{"formula": "Mn3Al2Si3O12 (Ia-3d, spessartine garnet, natural mineral)", "source": "experimental", "density [g/cm³]": 4.2}
{"formula": "Mn2(SO4)3 (hexagonal)", "source": "experimental", "density [g/cm³]": 3.2}
{"formula": "S (α-rhombic)", "source": "experimental", "density [g/cm³]": 2.1}
{"formula": "SrO (cubic, 300 K)", "source": "experimental", "density [g/cm³]": 5}